Values from experiment

LiNbO3 (at 630 nm, along c, 298 K) | measured | refractive index 2.19